Experiment gives ZrNi5 a unit cell of a = 6.72 Å. Experiments find that Mn5Si5O15 (rhodonite, P-1 cell setting) has a unit cell of a = 7.62 Å, b = 11.85 Å, c = 6.71 Å. Experiments find that PdSb2 (Pa-3, C2 (pyrite type)) has a unit cell of a = 6.46 Å. Experiments find that CeB4 (P4/mbm, D1_e (ThB4 type)) has a unit cell of a = 7.2 Å, c = 4.08 Å. Experiment gives Sr2Al(AsO4)2(OH) (grandaite) a unit cell of a = 7.58 Å, b = 5.95 Å, c = 8.8 Å. Experiment gives AlAsO4 (trigonal, 293 K) a unit cell of c = 11.23 Å. Experiments find that OsSe2 (Pa-3, C2 (pyrite type)) has a unit cell of a = 5.94 Å. Experiments find that YbCl2 (SrI2 type) has a unit cell of a = 13.18 Å.